Band gap
- Cu6Sn5: 0 eV
- La3Rh4Sn13: 0 eV